[measured] Cu (approximate, 298 K): density = 8.95 g/cm³
[measured] Ba(Sm0.5Ta0.5)O3 (perovskite-type): density = 7.539 g/cm³